Values from experiment

[measured] Co21Nb2B6 (Fm-3m, Cr23C6 type (tau)): unit cell = a = 10.52 Å
[measured] Ga3Pb2F3(Te6F2O16) (tetragonal): unit cell = a = 8.84 Å, c = 11.58 Å
[measured] Co2SnO4 (Fd-3m, spinel): unit cell = a = 8.64 Å
[measured] Li3Sb (Fm-3m, β, BiF3 type): unit cell = a = 6.57 Å
[measured] Cu2(PO4)(OH) (libethenite): unit cell = a = 8.1 Å, b = 8.45 Å, c = 5.91 Å
[measured] KTaO3: unit cell = a = 3.99 Å
[measured] B (tetragonal (192 atoms per cell)): unit cell = a = 10.12 Å, c = 14.14 Å
[measured] BeO: unit cell = a = 2.7 Å
[measured] HoRh2Ge2 (I4/mmm, CeAl2Ga2 type): unit cell = a = 4.1 Å, c = 10.2 Å
[measured] ThC2 (α, monoclinic): unit cell = a = 6.69 Å, b = 4.22 Å, c = 6.74 Å
[measured] Ti0.9Nb0.1C: unit cell = a = 4.32 Å
[measured] ZnMnO3 (trigonal): unit cell = a = 4.96 Å, c = 13.8 Å